Laboratory data

| composition | heat capacity [J/(mol K)], measured |
|---|---|
| KAlSi3O8 (orthoclase) | 217.6 |
| Al2O3 (α, lightly Cr-doped (ruby), 300 K) | 79.5 |
| BeI2 (298 K) | 71.1 |
| Ce (mean over range, 273 to 373 K) | 26.4 |
| CdI2 (298.15 K) | 79.95 |
| Nb (mean over 0-100 C, 273 to 373 K) | 24.2 |
| Y (P63/mmc, hcp, 293 K) | 26.4 |
| CaF2 (313 K) | 69.3 |
| InAs (273.2 K) | 47.44 |
| Ti5Si3 (298.15 K) | 187 |
| PbCl2 (298 K) | 73.14 |
| Sb (grey, mean over 0-100 C, 273 to 373 K) | 25.4 |
| KBH4 (298.15 K) | 96.571 |
| ZnGa2Te4 (smoothed values, 300 K) | 174.8 |
| Ni (293 K) | 28.2 |
| Zn | 24.4 |
| Rh (298 K) | 24.96 |
| UO3(H2O)2 (schoepite, 298.15 K) | 172.07 |
| U (298 K) | 27.65 |
| KBr (298.15 K) | 52.31 |
| PbO (litharge) | 46 |
| Fe3O4 (298 K) | 150.8 |
| Si (mean over the range, 273 to 373 K) | 19.1 |
| MgCu2 (mean over 18-100 C, 291 to 373 K) | 73.47 |